As measured, Gd3Fe62B14 (subspectrum Fe2, site not assigned, multiphase sample, for Fe, 300 K) is found to have a hyperfine field of 21 T. BaFe12O19 (powder, 4f2 site, for Fe, 298 K) was studied experimentally, and its hyperfine field equals 51.4 T. Fe2(PO4)O (α, Fe(II) site, for Fe, 30 K) was studied experimentally, and its hyperfine field equals 24.1 T. NdFeO3 (Pnma, powder, orthorhombic perovskite, for Fe, 77 K) was studied experimentally, and its hyperfine field equals 54.4 T.